Values from experiment

By experiment, one obtains for BaTi2O5 (ceramic, at 1 MHz, 213 K) a static permittivity of 163. Measurements on RbH2PO4 (unclamped, along c) yield a static permittivity of 27. Measurements on PbTiO3 (ceramic, poled, along poling axis, constant stress (free)) yield a static permittivity of 170. By experiment, one obtains for GaSb (F-43m, zincblende, low frequency) a static permittivity of 15.7. By experiment, one obtains for KH2PO4 (unclamped, along c) a static permittivity of 21. Measurements on Ca(Sm0.5Ta0.5)O3 (ceramic, at 9.8 GHz) yield a static permittivity of 19.6. Measurements on (K0.44Na0.52Li0.04)(Nb0.86Ta0.10Sb0.04)O3 (film, at 1 MHz, aerosol-deposited on zirconia substrate, postannealed at 1000 C) yield a static permittivity of 439. By experiment, one obtains for Y2O3 (approximate, 298 K) a static permittivity of 15. Measurements on LiTaO3 (trigonal 3m, clamped, along c) yield a static permittivity of 43. By experiment, one obtains for (NH4)2SO4 (deuterated (ND4), along b, 298 K) a static permittivity of 10. Measurements on SiO2 (amorphous, vitreous silica, at 8600 MHz, high hydroxyl, low alkali, 573 K) yield a static permittivity of 3.78. Measurements on InAs (F-43m, zincblende) yield a static permittivity of 14. By experiment, one obtains for BaTiO3 (P4mm, tetragonal, constant stress, [111]-poled engineered domains, 13.3 um domain size, along [111]) a static permittivity of 2087. By experiment, one obtains for SiO2 (quartz, clamped, along c) a static permittivity of 4.6. By experiment, one obtains for BaSO4 (along a) a static permittivity of 7.62. Measurements on Fe0.5Mn0.5WO4 (P2/c, wolframite) yield a static permittivity of 12.51. By experiment, one obtains for La0.5Sr0.5Al0.5Ti0.5O3 (ceramic, at microwave frequency, 0.25 wt% B2O3 sintering aid) a static permittivity of 34.5. Measurements on Pb0.5Ca0.5Fe0.5Ta0.5O3 (ceramic, microwave frequency, about 96% dense, not corrected for porosity) yield a static permittivity of 83. Measurements on Ta2O5 (film) yield a static permittivity of 21. By experiment, one obtains for SiO2 (amorphous, approximate, microwave substrate) a static permittivity of 3.8. By experiment, one obtains for Ca0.7Nd0.2TiO3 (ceramic, microwave frequency) a static permittivity of 107. By experiment, one obtains for BeO (ceramic, 99% BeO, at 300 MHz, 298 K) a static permittivity of 5.7. Measurements on LaLuO3 (amorphous, film, approximate, annealed at 800 C for 5 min) yield a static permittivity of 30. By experiment, one obtains for Li2SO4(H2O)1 (epsilon11 component, 298 K) a static permittivity of 5.6.